- NH4H2AsO4 (constant strain, in the basal plane): static permittivity (experimental) 74
- PbNb2O6 (ceramic, commercial piezoelectric ceramic, approximate): static permittivity (experimental) 225
- Pb5Ge3O11 (at 1 kHz): static permittivity (experimental) 40
- Hf0.248Zr0.752TiO4 (ceramic, high-temperature form (α-PbO2 type), at 7.94 MHz, 98% dense): static permittivity (experimental) 42.9
- Ba8Ta6Ni0.25Zn0.75O24 (ceramic, microwave frequency): static permittivity (experimental) 27
- Bi0.2Pb0.8Fe0.2Zr0.8O3 (ceramic, at 100 kHz, 298 K): static permittivity (experimental) 800
- SrO (298 K): static permittivity (experimental) 14.5
- SiC (α, hexagonal, at 1 MHz): static permittivity (experimental) 10.2
- BaTi0.95Fe0.05O3 (ceramic, microwave frequency, oxygen-deficient (O3-delta)): static permittivity (experimental) 82
- Ca0.7Nd0.3Ti0.7Ga0.15Al0.15O3 (ceramic, at 8 GHz): static permittivity (experimental) 45.3
- ZnS (hexagonal 6 mm, along a, 298 K): static permittivity (experimental) 8.7
- GaAs (in-plane clamped (partially clamped) plate): static permittivity (experimental) 12
- SiO2 (amorphous, fused silica, at 1 MHz, fused silica 915c, 298 K): static permittivity (experimental) 3.78
- Sr3CoTa2O9 (ceramic, perovskite, at 7 GHz): static permittivity (experimental) 23
- BaTi4O9 (ceramic, at 6 GHz, 298 K): static permittivity (experimental) 37
- SiO2 (quartz, long-wave electrical value, in the basal plane): static permittivity (experimental) 4.44